{"formula": "InSb (F-43m, sphalerite, direct, photogalvanomagnetic, 77 K)", "source": "lab-measured", "band gap [eV]": 0.2}
{"formula": "CdS (77 K)", "source": "lab-measured", "band gap [eV]": 2.5}
{"formula": "CdTe (film, direct, 80 K)", "source": "lab-measured", "band gap [eV]": 1.6}
{"formula": "GaInP2 (varies with MOCVD growth conditions)", "source": "lab-measured", "band gap [eV]": 1.9}
{"formula": "Al2O3 (sapphire)", "source": "lab-measured", "band gap [eV]": 9.2}
{"formula": "CdSe (298 K)", "source": "lab-measured", "band gap [eV]": 1.7}
{"formula": "In0.85Ga0.15As0.17P0.83 (polycrystal, 1e+17 carriers per cm³, direct, n-type Te-doped, cathodoluminescence, 300 K)", "source": "lab-measured", "band gap [eV]": 1.2}
{"formula": "Si (amorphous, film, mobility gap, unhydrogenated)", "source": "lab-measured", "band gap [eV]": 1.6}
{"formula": "PbS (halite, 0 K)", "source": "lab-measured", "band gap [eV]": 0.3}
{"formula": "PbTe (Fm-3m, rocksalt (B1))", "source": "lab-measured", "band gap [eV]": 0.3}
{"formula": "Cu5FeS4", "source": "lab-measured", "band gap [eV]": 1.0}
{"formula": "Sr2Sb2O7 (weberite)", "source": "lab-measured", "band gap [eV]": 4.0}